Reported measurements

CaCO3 (calcite, along c, 273 K) was studied experimentally, and its linear thermal expansion coefficient equals 25.57 10⁻⁶/K.
As measured, Zn (along c, 293 K) is found to have a linear thermal expansion coefficient of 57.4 10⁻⁶/K.
As measured, Zr (polycrystal, made from sponge Zr) is found to have a linear thermal expansion coefficient of 5 10⁻⁶/K.
As measured, RbCl (300 K) is found to have a linear thermal expansion coefficient of 36.1 10⁻⁶/K.